Measured properties

According to lab measurements, Ba(Ni0.5U0.5)O3 (Fm-3m, (NH4)3FeF6 type) has a unit cell of a = 8.336 Å.
In the laboratory, RbFeF4 (α, orthorhombic, 298 K) shows a unit cell of a = 7.665 Å.
According to lab measurements, Mg0.648Mn0.162Fe2.190O4 (Fd-3m, ceramic, spinel, annealed in CO2 at 1280 C, quenched from 900 C, oxygen content 4+gamma) has a unit cell of a = 8.412 Å.
According to lab measurements, Tl2S5 (red, synthetic) has a unit cell of a = 6.66 Å, b = 16.7 Å, c = 6.538 Å.
In the laboratory, SrZr0.97Er0.01Yb0.02O2.985 (ceramic, orthorhombic perovskite) shows a unit cell of a = 5.817 Å, b = 8.206 Å, c = 5.797 Å.
According to lab measurements, Sr(Cr0.5Mo0.5)O3 (perovskite, (NH4)3FeF6 type) has a unit cell of a = 7.82 Å.
In the laboratory, SmMnO3 (orthorhombic, Pnma setting) shows a unit cell of a = 5.862 Å, b = 7.477 Å, c = 5.362 Å.
In the laboratory, HgAl2Te4 (298 K) shows a unit cell of a = 6.004 Å, c = 12.11 Å.